Laboratory data

composition	refractive index (measured)
HgS (at 589 nm, cinnabar, along c)	3.272
CaCO3 (R-3c, at 589 nm, calcite, mean refractive index)	1.6